Task: give the experimental result for Na3PO4.
Answer: formation enthalpy -1920 kJ/mol